Laboratory data

Pb4(Al3Cu)(Si4O12)(Si0.5S0.5O4)(OH)7Cl(H2O)3 (bobmeyerite, calculated from X-ray cell) | measured | density 4.4 g/cm³
PuO2 | measured | density 11 g/cm³